Reported measurements

composition, source, band gap [eV]
ZnS (bulk crystal), lab-measured, 3.7
CdS (hexagonal), lab-measured, 2.4
"Gd2O3 (Ia-3, cubic bixbyite, approximate value)", lab-measured, 6.0
"GaN (P63mc, wurtzite, direct, 0 K)", lab-measured, 3.5